| composition | diffusion prefactor D0 [cm²/s], measured |
|---|---|
| Fe (α, bcc, for C, 473 to 1073 K) | 0.04 |
| GaAs (for Te, 1273 to 1423 K) | 0.15 |
| U (for Sr, 1073 to 1273 K) | 2.38 |
| Nb (chemical diffusion, dilute solute, for C, 1873 to 2373 K) | 0.018 |
| Zr0.9646Fe0.0354 (polycrystal, for Zr, 1188 to 1470 K) | 0.0029 |
| Fe0.785V0.215 (polycrystal, 20.0 wt% V, for V, 1233 to 1466 K) | 10 |
| Al0.9610Cu0.0186Zn0.0204 (polycrystal, for Zn, 779 to 844 K) | 0.38 |
| Ge (interstitial solute, for Fe) | 0.13 |
| CoO (paired with activation energy 398 kJ/mol, for O) | 50 |
| Fe0.98Ti0.02 (polycrystal, for Fe, 1173 to 1473 K) | 2.8 |
| PbSe (for Na, 673 to 1123 K) | 5.6e-06 |
| Fe (δ, for Fe) | 1.9 |
| Co (polycrystal, fcc, for Co, 1465 to 1570 K) | 0.17 |
| CaAl2Si2O8 (anorthite, for O, 623 to 1073 K) | 1.4e-07 |
| SiO2 (amorphous, film, for H2) | 0.000565 |
| Fe (for Sb, 1073 to 1173 K) | 1100 |
| NaCl (intrinsic region, 0.005% CdCl2 doped, for Na) | 3.1 |
| Au0.51Zn0.49 (β′ (ordered), for Au, 701 to 923 K) | 0.19 |
| Zr (α, for Zr, 900 to 1100 K) | 0.05 |
| Mo0.817W0.183 (chemical interdiffusion, composition converted from wt%, for W, 2273 to 2773 K) | 0.64 |
| Fe (α, volume diffusion, for C, 623 to 1073 K) | 0.0062 |
| RbBr (322 C to melting point, for Kr) | 0.0005 |
| Sn (for Sb, along c, 463 to 499 K) | 71 |
| Si (neutral divacancy, n-type, for divacancy) | 0.003 |